Measured properties

[experimental] Cd (two-state trapping model, temperature-independent trapped-state S parameter, 300 to 594 K): vacancy formation energy = 0.52 eV
[experimental] Ag (from vacancy concentration near melting, formation entropy taken as 1.5k, for Ag): vacancy formation energy = 1.09 eV